[experimental] ErH2 (Fm-3m, β (fluorite), 300 K): unit cell = a = 5.13 Å